[measured] Ca(NO3)2(H2O)4 (hydrate loses water, 4 to 2): melting point = 39.7 °C
[measured] SiO2 (quartz, metastable melting): melting point = 1410 °C
[measured] NpCl4 (tetragonal): melting point = 538 °C
[measured] As2S3 (orpiment): melting point = 320 °C